Measured properties

composition	optical gap (experimental) [eV]
In2O3 (film, direct allowed, 74.3 nm thick, annealed at 300 C, Tauc plot)	3.65
ZrS2 (1T, approximate, optical absorption)	1.7
BaTiO3 (tetragonal, absorption edge at k about 1000 cm-1, polarized optical absorption, along c, 298 K)	3.38
VO2 (monoclinic M1, insulating phase, below 340 K, approximate)	0.6
Si0.93H0.07 (amorphous, film, a-Si:H, 7% H by SIMS, sputtered, second sample, optical transmission)	1.64
C0.5H0.5 (amorphous, film, a-C:H, rf-PECVD)	1.6
Zn0.96Fe0.04O (direct gap, UV-vis Tauc plot)	3.43
Zn2In2S5 (hexagonal, from fundamental absorption edge, 77 K)	2.65
SnO2 (P42/mnm, rutile, E perpendicular to c, in the basal plane)	3.48
Si0.68C0.32 (amorphous, film, hydrogenated (a-SiC:H), p-type boron-doped, approximate value)	2.3
ZnSe (F-43m, film, zincblende, 630 nm thick, nanocrystalline, chemical bath deposited, optical absorption)	3.07
SnO2 (film, F-doped, spray pyrolysis at 300 °C, 15 min deposition, optical transmittance)	3.23
ZnO (P63mc, film, wurtzite, direct, on sapphire substrate, optical transmission)	3.25
TiO2 (P42/mnm, film, rutile, nanorod film, UV-vis Tauc plot)	3.12
Li0.64V2O5 (film, indirect, polycrystalline, 5 nm grains, optical absorption extrapolation)	2.91
Bi2S3 (film, RF-sputtered at 300 C, Tauc plot)	1.26